Values from experiment

When N2 (solid, triple point) is measured, the melting point is -210.02 °C.
When KAlSiO4 (α) is measured, the melting point is 1755 °C.
Researchers measured ZnLa2S4 (orthorhombic, incongruent) and found that its melting point is 1635 °C.
Researchers measured SbI3 and found that its melting point is 170.8 °C.
Researchers measured S (α, orthorhombic) and found that its melting point is 112.8 °C.
Researchers measured V2O5 and found that its melting point is 681 °C.
When YCa4O(BO3)3 is measured, the melting point is 1510 °C.
Researchers measured PuB2 and found that its melting point is 1825 °C.
Researchers measured NbSi2 and found that its melting point is 1920 °C.
Researchers measured LaCrO3 and found that its melting point is 2490 °C.
Researchers measured Fe (δ, bcc) and found that its melting point is 1534 °C.
When FeAsS (arsenopyrite) is measured, the melting point is 700 °C.
When Nd2O3 is measured, the melting point is 2270 °C.
Researchers measured (NPF2)4 and found that its melting point is 32.1 °C.
When POF2Br is measured, the melting point is -84.8 °C.
When Th is measured, the melting point is 1760 °C.